{"formula": "Si3N4 (ceramic, hot-pressed, > 95% Si3N4)", "source": "measured", "density [g/cm³]": 3.2}
{"formula": "Gd2SiO5 (Ce-doped scintillator)", "source": "measured", "density [g/cm³]": 6.7}
{"formula": "GeS (amorphous)", "source": "measured", "density [g/cm³]": 3.31}
{"formula": "Co(IO3)2(H2O)6", "source": "measured", "density [g/cm³]": 3.69}
{"formula": "Sr3Ga2N4 (orthorhombic, calculated from X-ray cell)", "source": "measured", "density [g/cm³]": 5.204}
{"formula": "S (P21, β, from unit cell)", "source": "measured", "density [g/cm³]": 2.002}
{"formula": "MnSi (P213, FeSi type)", "source": "measured", "density [g/cm³]": 5.815}
{"formula": "Ti (polycrystal, commercially pure, 298 K)", "source": "measured", "density [g/cm³]": 4.51}
{"formula": "AcCl3 (hexagonal, 293 K)", "source": "measured", "density [g/cm³]": 4.81}
{"formula": "Tl2Pt(CN)4 (X-ray density from cell volume, orthorhombic)", "source": "measured", "density [g/cm³]": 5.44}
{"formula": "Ga(OH)3 (söhngeite)", "source": "measured", "density [g/cm³]": 3.84}
{"formula": "PbO (litharge, tetragonal, specific gravity)", "source": "measured", "density [g/cm³]": 9.14}